Measured properties

[measured] BeO (ceramic, 99% beryllia, at 1 MHz, 298 K): static permittivity = 6.4
[measured] K0.5Bi0.5TiO3 (ceramic, at 10 kHz, high loss (tan delta 0.51), 298 K): static permittivity = 511
[measured] Ba(CoTi)1.2Fe9.6O19 (ceramic, M-type hexaferrite, at 10 MHz, 3 wt% Bi2O3 and 0.50 wt% Nb2O5 additives, 4.7% porosity): static permittivity = 18.3
[measured] ZrSiO4 (I41/amd, zircon, at 75 cm wavelength (about 400 MHz), along c): static permittivity = 12.6
[measured] I2 (along a, 300 K): static permittivity = 6
[measured] SiO2 (amorphous, glass, 1e2 to 1e10 Hz, 298 K): static permittivity = 3.78
[measured] Ta2O5: static permittivity = 26
[measured] SiO2 (quartz, constant stress (unclamped), along c): static permittivity = 4.68
[measured] CdS (clamped, in the basal plane, 298 K): static permittivity = 9.02
[measured] PbCrO4 (crocoite): static permittivity = 9.6
[measured] S (eps33, at 0.1-1 kHz, along c, 298 K): static permittivity = 4.44
[measured] K0.47Na0.53NbO3 ([001]C-poled, clamped (constant strain), along c): static permittivity = 211.4
[measured] SnO2 (P42/mnm, rutile, along c): static permittivity = 9.58
[measured] GaN (wurtzite): static permittivity = 10.4
[measured] SiO2 (amorphous, low frequency (60 Hz or 1 kHz)): static permittivity = 3.84
[measured] Ba4.3633Sm9.5578Ti16.6Al1.4O54 (ceramic, at microwave frequency): static permittivity = 67
[measured] Al2O3 (R-3c, ceramic, α (corundum), at 1 MHz, 99.5% alumina grade, typical value): static permittivity = 9.7
[measured] Ca15SrLi18Sm12Nd12Ti63O187 (ceramic, perovskite, microwave frequency, nominal composition): static permittivity = 123
[measured] LiNbO3 (free (constant stress), along c): static permittivity = 28.7
[measured] (NH4)H2PO4 (tetragonal, along c, 298 K): static permittivity = 15.3
[measured] Nb2O5 (amorphous, film, anodic oxide): static permittivity = 41.4
[measured] Sr2P2O7 (ceramic, α, microwave frequency): static permittivity = 7.1
[measured] BaTiO3 (constant stress, [111]-poled, engineered domains, domain size 22 um, along [111]): static permittivity = 2008
[measured] ZrTiO4 (microwave range): static permittivity = 42